Laboratory data

When Pb8Zn3Cu(OH)16(SO4)4(H2O)4 (cuprocherokeeite) is measured, the monoclinic angle β is 95 °.